{"formula": "HoCo4B", "source": "measured", "Curie temperature [K]": 409}
{"formula": "CdFeSnS4 (Fd-3m, spinel)", "source": "measured", "Curie temperature [K]": 145}
{"formula": "Sr1.1La0.6Ba0.3FeMoO6 (Fm-3m, polycrystal, cubic double perovskite)", "source": "measured", "Curie temperature [K]": 420}
{"formula": "La0.5Dy0.2Ba0.3MnO3 (perovskite, apparent transition, low saturation magnetization, phase separated)", "source": "measured", "Curie temperature [K]": 180}
{"formula": "BaMn2Fe16O27 (P63/mmc, W-type)", "source": "measured", "Curie temperature [K]": 688}